Measured properties

compound, source, refractive index
"Ag3AsS3 (at 1530 nm, proustite, along c, 293 K)", lab-measured, 2.5485
"Pb3O4 (at 671 nm, pigment, about 95% Pb3O4, weakly birefringent)", lab-measured, 2.42
"Pt(NH3)2(NO2)2 (at 589 nm, monoclinic, cis isomer, greatest principal value)", lab-measured, 1.79
Al (at 600 nm), lab-measured, 1.043
InP (at 95.4 nm), lab-measured, 0.726
"GaSb (F-43m, sphalerite, average between LO phonon and gap (n infinity), 298 K)", lab-measured, 3.8
"(NH4)2Pu(NO3)6 (at 589 nm, middle principal value)", lab-measured, 1.639
"Na3VO4(H2O)12 (at 589 nm, in the basal plane, 298 K)", lab-measured, 1.5095
"CdTe (polycrystal, at 10000 nm, Irtran 6, 293 K)", lab-measured, 2.672
"Mg2Al4O6SiO4 (at 589 nm, sapphirine, least principal value)", lab-measured, 1.709
"U2(UO2)4O6(OH)4(H2O)9 (at 589 nm, ianthinite, middle principal value)", lab-measured, 1.88
"CaCuAlSi2O6(OH)3 (at 589 nm, papagoite, greatest principal value)", lab-measured, 1.672